As measured, Ag (listed as c_v, 293 K) is found to have a heat capacity of 25.2 J/(mol K). Sb (rhombohedral, 298 K) was studied experimentally, and its heat capacity equals 25.6 J/(mol K). CdI2 was studied experimentally, and its heat capacity equals 77.5 J/(mol K). As measured, SbI3 is found to have a heat capacity of 96 J/(mol K). As measured, Os is found to have a heat capacity of 24.77 J/(mol K). NiO (273 K) was studied experimentally, and its heat capacity equals 42.6 J/(mol K). TiO2 (298.15 K) was studied experimentally, and its heat capacity equals 55.1 J/(mol K). BeO (300 K) was studied experimentally, and its heat capacity equals 26 J/(mol K). As measured, TaC is found to have a heat capacity of 36.4 J/(mol K). As measured, UO2 (298 K) is found to have a heat capacity of 63.3 J/(mol K). As measured, CeS (300 K) is found to have a heat capacity of 50.34 J/(mol K). MgAl2O4 (Fd-3m, spinel, 293 K) was studied experimentally, and its heat capacity equals 120 J/(mol K). Cu2O was studied experimentally, and its heat capacity equals 63.64 J/(mol K). AgBr (298 K) was studied experimentally, and its heat capacity equals 52.3 J/(mol K). As measured, Mn2SiO4 (300 K) is found to have a heat capacity of 134 J/(mol K). As measured, ThS2 (296.18 K) is found to have a heat capacity of 70.29 J/(mol K).